Values from experiment

Researchers measured MnS (β (hexagonal)) and found that its Néel temperature is 110 K. When DyVO3 (perovskite) is measured, the Néel temperature is 112 K. When CeTiO3 (Pnma, orthorhombic) is measured, the Néel temperature is 116 K. Researchers measured Ca2RuO4 (Pbca, S-Pbca) and found that its Néel temperature is 113 K. When BiCr0.6Ga0.4O3 (R3c) is measured, the Néel temperature is 56 K. Researchers measured LaMnO3 (Pnma, orthorhombic perovskite) and found that its Néel temperature is 139 K. Researchers measured Li3Ni2BiO6 (C2/m, polycrystal) and found that its Néel temperature is 5.5 K. Researchers measured BiMn3Cr4O12 (A-site-ordered perovskite, Cr sublattice, G-type) and found that its Néel temperature is 125 K. Researchers measured Cr0.9994Al0.0006 and found that its Néel temperature is 310 K. When NiO (film, approximate, 20-monolayer (001) film on MgO(001)) is measured, the Néel temperature is 470 K. Researchers measured Co0.8Mg0.2O and found that its Néel temperature is 230 K. When Mn3GaN0.98 (perovskite, on heating, first-order transition) is measured, the Néel temperature is 305 K.